Task: give the experimental result for (BaTiO3)0.9(NdNbO4)0.1 (ceramic, tetragonal perovskite, 298 K).
Answer: unit cell a = 3.993 Å, c = 4.03 Å

Q: What unit cell has been measured for InBr (TlI type)?
A: a = 4.46 Å, b = 12.39 Å, c = 4.73 Å.

Q: What unit cell has been measured for PuRh3 (Pm-3m, Cu3Au type)?
A: a = 4.009 Å.

Task: give the experimental result for Fe3(PO4)2(H2O)8 (metavivianite).
Answer: unit cell a = 7.81 Å, b = 9.08 Å, c = 4.65 Å

Q: What unit cell has been measured for Pb3Bi2S6 (xilingolite, monoclinic, natural mineral)?
A: c = 20.649 Å.

Q: What unit cell has been measured for LiAlSi2O6(H2O) (bikitaite)?
A: c = 7.6 Å.

Q: What unit cell has been measured for La2O2S (A-RE2O3 type)?
A: a = 4.051 Å, c = 6.943 Å.

Task: give the experimental result for CaPb3 (cubic).
Answer: unit cell a = 4.9 Å

Q: What unit cell has been measured for Ti0.45Cr0.55N (Fm-3m, film, NaCl type, vacuum-arc coating, 1 kV bias, 6.1 GPa compressive residual stress)?
A: a = 4.223 Å.

Q: What unit cell has been measured for (NH4)2SeBr6 (Fm-3m, K2PtCl6 type (J1_1))?
A: a = 10.48 Å.

Q: What unit cell has been measured for Rh3Si4 (Rh3Si4 type)?
A: a = 18.81 Å, b = 3.614 Å, c = 5.813 Å.

Task: give the experimental result for Mg1.4Fe1.4Sb0.2O4 (Fd-3m, polycrystal, spinel).
Answer: unit cell a = 8.441 Å

Q: What unit cell has been measured for CaC2 (I4/mmm, C11 tetragonal)?
A: a = 3.87 Å, c = 6.37 Å.

Task: give the experimental result for URe2 (orthorhombic, 293 K).
Answer: unit cell a = 5.6 Å, b = 9.18 Å, c = 8.46 Å

Task: give the experimental result for Mn(NSF3)4(AsF6)2.
Answer: unit cell a = 7.496 Å, b = 10.378 Å

Task: give the experimental result for NiO (undoped).
Answer: unit cell a = 4.177 Å

Q: What unit cell has been measured for Tl4PbTe3 (tetragonal)?
A: a = 8.84 Å, c = 13.06 Å.

Task: give the experimental result for Ho3Ni19B10 (298 K).
Answer: unit cell a = 13.177 Å, b = 8.719 Å, c = 5.78 Å

Task: give the experimental result for Y(Si0.5W0.5)O4 (scheelite type).
Answer: unit cell a = 5 Å, c = 11.09 Å

Task: give the experimental result for Cu2HgSiSe4 (wurtz-stannite, 300 K).
Answer: unit cell a = 7.962 Å, b = 6.823 Å, c = 6.569 Å

Task: give the experimental result for IrSi (orthorhombic).
Answer: unit cell a = 5.56 Å, b = 3.21 Å, c = 6.27 Å

Task: give the experimental result for CaSO4 (anhydrite).
Answer: unit cell a = 6.991 Å, b = 6.996 Å, c = 6.238 Å

Q: What unit cell has been measured for CsGaGeS4 (monoclinic)?
A: a = 7.699 Å, b = 16.372 Å, c = 6.893 Å.

Q: What unit cell has been measured for HfS2?
A: c = 5.846 Å.